{"formula": "CaFeO3 (helical spin structure)", "source": "experimental", "magnetic order": "antiferromagnetic"}